Reported measurements

formula & method & saturation magnetisation [T] \\
\hline
Ni81Fe19 (film, fcc) & experiment & 0.8 \\
FePt (film, L1_0) & experiment & 1.332 \\
Fe (saturation flux density) & experiment & 2.1 \\
Fe2CrSi (film, B2, layer in tunnel junction, post-annealed at 200 C) & experiment & 0.452 \\
BaFe12O19 (hexagonal ferrite) & experiment & 0.45 \\
Fe (approximate, rounded value) & experiment & 2 \\
MnBi (P63/mmc, film, NiAs-type low-temperature phase, c-axis textured film, composition Mn52Bi48) & experiment & 0.78 \\
Fe0.5Ni0.5 (fcc, nominal 50:50, 300 K) & experiment & 1.6 \\
SrFe12O19 (M-type hexagonal ferrite, 298 K) & experiment & 0.478 \\
Pd0.99Co0.01 (extrapolated to 0 K) & experiment & 0.0754 \\
La0.6Lu2.1Sm0.3Ga0.9Fe4.1O12 (Ia-3d, film, garnet) & experiment & 0.0511 \\
Er (along c, 4.2 K) & experiment & 3.33 \\
Ni (bulk sample) & experiment & 0.603 \\
Ni0.624Fe0.176Rh0.2 (Fm-3m, powder, fcc, 293 K) & experiment & 0.811 \\
Sr2Zn2Fe28O46 (X-type hexaferrite, 300 K) & experiment & 0.494 \\
Co (Fm-3m, film, fcc, 298 K) & experiment & 1.759 \\